Laboratory data

- Fe0.65Co0.35 (bcc, 298 K): saturation magnetisation (experimental) 2.5 T